Reported measurements

Experiment gives Pt (13.9 at.% Cu alloy, for Cu, 1314 to 1674 K) an activation energy of diffusion of 2.4154 eV.
Experiment gives TiO2 (I41/amd, anatase, chemical diffusion during Li extraction, approximate, same for (101) and (001) faces, for Li) an activation energy of diffusion of 0.5 eV.
Experiment gives CsCl (vacancies plus vacancy pairs, for Cs, 633 to 733 K) an activation energy of diffusion of 1.35 eV.
Experiment gives CoSi2 (polycrystal, for B, 673 to 1073 K) an activation energy of diffusion of 2 eV.
Experiments find that As2Se3 (amorphous, range extends above glass softening temperature, for Au, 423 to 483 K) has an activation energy of diffusion of 1.15 eV.
Experiments find that Si (unstrained, for Ge) has an activation energy of diffusion of 4.65 eV.
Experiment gives GaSb (slow component, for Li, 800 to 930 K) an activation energy of diffusion of 1.9 eV.
Experiment gives Cu0.795Zn0.205 (α-brass, for Zn, 1043 to 1193 K) an activation energy of diffusion of 1.59 eV.
Experiments find that Si (substitutional, for Au) has an activation energy of diffusion of 2.05 eV.
Experiment gives PbSe (polycrystal, 1e+20 carriers per cm³, volume diffusion, hot-pressed, p-type, doped with 0.5 mol% Na2Se, for Sb) an activation energy of diffusion of 1.8 eV.
Experiments find that KI (powder, for Tl, 415 to 480 K) has an activation energy of diffusion of 1.02 eV.
Experiment gives Ag2Hg3 (γ1, for Hg) an activation energy of diffusion of 0.42 eV.
Experiments find that Si (extrinsic, P about 1e20 cm-3, inert N2 anneal, for P, along [111], 1273 to 1473 K) has an activation energy of diffusion of 3.5 eV.
Experiments find that Li0.5Na0.5Al11O17 (β-alumina, nominal 50% Li exchange, ideal formula, for Na, 400 to 700 K) has an activation energy of diffusion of 0.25 eV.
Experiments find that GaAs (film, MBE-grown, Si-doped, AlN-capped anneal, for Si, 1023 to 1323 K) has an activation energy of diffusion of 1.8 eV.
Experiment gives Fe76.3Al23.7 (for Fe) an activation energy of diffusion of 2.44 eV.